formula	Curie-Weiss temperature (lab-measured) [K]
FeS (P-62c)	-917
CeRh3B2	-370
Dy	157
Ba2YReO6 (Fm-3m, double perovskite)	-480
Mn2VO4 (Fd-3m, spinel, asymptotic, from Néel hyperbola fit)	-310
DyMn2	-15
Zn0.999725Mn0.000275 (polycrystal, 275 ppm Mn, cold-rolled, fit 2.7-50 K)	-1
HoAl2 (Fd-3m, C15)	30
SmNiGe2 (Cmcm, CeNiSi2 type)	-22
RbCuCl3 (C2, γ, in the basal plane)	-9
EuFe4Sb12 (Im-3, filled skutterudite)	-13
GdCl3 (Y(OH)3 type)	2.6
YbNiSn	-65
TmCu2Si2	-2
Ni (approximate, from linear 1/chi at 500-1050 C)	650
Co(NO3)2(H2O)6 (fit above 8 K)	8
Li0.1Mn0.9Se (Fm-3m, NaCl type)	55
MnVO3 (ilmenite type (MnVO3 I), Curie-Weiss fit above 100 K, sample not entirely pure)	-430
Mn3TeO6 (R-3, Mg3TeO6 type, fit above about 100 K)	-125
CeGa (fit above about 73 K)	-21
GdAs (Fm-3m, NaCl type)	-12
ZnCr2O4 (spinel)	-350
Bi0.5Sr0.5Fe0.5Cr0.25Nb0.25O3 (ceramic, double perovskite, depends on preparation)	145
CrAs0.9Sb0.1 (P63/mmc, NiAs type, fit above the MnP-type to NiAs-type transition)	-77